compound	bond length (experimental) [Å]
MnS2 (Pa-3, pyrite, natural hauerite, for Mn-S)	2.59
Cd3(AsO4)2 (P21/c, graftonite structure, shortest of several distances, for As-O)	1.684
KMg3(Si3Al)O10F2 (1M mica, mean over O and F, octahedral M1 site, for Mg-O)	2.056
Y3Fe5O12 (Ia-3d, garnet, shorter of two Y-O distances, for Y-O)	2.366
Na2MnF5 (equatorial F, shortest bond, first Mn site, for Mn-F)	1.829
Lu (P63/mmc, hcp, for Lu-Lu, 293 K)	3.446
Cd (P63/mmc, hcp, for Cd-Cd, 293 K)	2.978
Ca2SiO4 (γ, mean over SiO4 tetrahedra, for Si-O)	1.644